CeCu3Al2 is a metallic conductor, and has no bandgap. The bandgap of Cu9Al4 is 0 eV, as it is metallic. Cadmium thioaluminate is a wide-gap material whose bandgap is 4.2 eV. What is the bandgap of zirconium trialuminide? It has none, as it is a metal. For Zr2Al, the bandgap is zero. Aluminum monophosphide is known to have a bandgap of about 2.45 eV.